{"formula": "RbDy(SO4)2(H2O)4 (powder)", "source": "experimental", "monoclinic angle β [°]": 95.83}
{"formula": "Al(UO2)3O(OH)(PO4)2(H2O)7 (upalite)", "source": "experimental", "monoclinic angle β [°]": 111.5}
{"formula": "Y4Cu(CO3)4Cl(OH)5(H2O)2 (decrespignyite-(Y), natural mineral, part of Y replaced by heavy rare earths)", "source": "experimental", "monoclinic angle β [°]": 120.06}
{"formula": "Cu2Pb2(SeO3)(SeO4)(OH)4 (schmiederite)", "source": "experimental", "monoclinic angle β [°]": 101.97}
{"formula": "K2GeTe4 (monoclinic)", "source": "experimental", "monoclinic angle β [°]": 104.8}
{"formula": "Au2Ca5 (Mn5C2 type)", "source": "experimental", "monoclinic angle β [°]": 97.26}
{"formula": "K2Ca5(SO4)6(H2O) (görgeyite)", "source": "experimental", "monoclinic angle β [°]": 113.3}
{"formula": "Pb9Sb8S21 (semseyite)", "source": "experimental", "monoclinic angle β [°]": 106.05}
{"formula": "PrPO4 (monazite)", "source": "experimental", "monoclinic angle β [°]": 103.53}
{"formula": "Na4B10O17(H2O)3 (biringuccite)", "source": "experimental", "monoclinic angle β [°]": 93.891}
{"formula": "BaAl2Si2O8 (paracelsian, pseudo-orthorhombic, ±0.5 deg)", "source": "experimental", "monoclinic angle β [°]": 90}
{"formula": "ZnTe(N2H4)2 (β)", "source": "experimental", "monoclinic angle β [°]": 91.703}
{"formula": "Mn(PO4)(H2O) (serrabrancaite)", "source": "experimental", "monoclinic angle β [°]": 112.29}
{"formula": "MoOCl4(HCl)", "source": "experimental", "monoclinic angle β [°]": 93.09}
{"formula": "Dy3(BO3)2F3 (powder, synthesised at 5 GPa)", "source": "experimental", "monoclinic angle β [°]": 97.3}
{"formula": "Ni(NH3)4(NO2)2 (trans, monoclinic, 130 K)", "source": "experimental", "monoclinic angle β [°]": 114.83}